Task: give the experimental result for Na (Im-3m, bcc (A2), 273 K).
Answer: thermal conductivity 1.38 W/(cm K)

Task: give the experimental result for Al2O3 (573 K).
Answer: thermal conductivity 0.2 W/(cm K)

Task: give the experimental result for Ag (373.2 K).
Answer: thermal conductivity 4.26 W/(cm K)

Task: give the experimental result for BeO (ceramic).
Answer: thermal conductivity 1.84 W/(cm K)